Values from experiment

According to lab measurements, Ni0.423Fe0.352Co0.225 (43Ni-34Fe-23Co by weight, magnetically annealed) has a saturation magnetisation of 1.5 T.
In the laboratory, Fe (saturation induction Bs) shows a saturation magnetisation of 2.2 T.
According to lab measurements, Gd2.3Tb0.7Fe5O12 has a saturation magnetisation of 0.014 T.
According to lab measurements, Co3Pt has a saturation magnetisation of 1.4 T.
In the laboratory, Fe (saturation induction Bs, carbonyl iron) shows a saturation magnetisation of 2.2 T.
According to lab measurements, Fe (99.9% purity) has a saturation magnetisation of 2.1 T.
According to lab measurements, Co has a saturation magnetisation of 1.9 T.
According to lab measurements, Fe4N (film, 5 nm thick polycrystalline film on Si(100), in-plane field, 5 K) has a saturation magnetisation of 1.4 T.
In the laboratory, Fe (polycrystal, 99.95% purified iron sheet) shows a saturation magnetisation of 2.1 T.
According to lab measurements, Lu2Fe14B (298 K) has a saturation magnetisation of 1.1 T.
According to lab measurements, Fe84P15Co1 (film, electrodeposited film) has a saturation magnetisation of 1.6 T.
According to lab measurements, Sm1.2Lu1.8Fe5O12 (Ia-3d, garnet) has a saturation magnetisation of 0.18 T.